Laboratory data

When NaCaAlF6(H2O) (pachnolite) is measured, the unit cell is a = 12.117 Å, b = 10.414 Å, c = 15.68 Å.
When HCl (α, orthorhombic) is measured, the unit cell is a = 5.082 Å, b = 5.41 Å, c = 5.826 Å.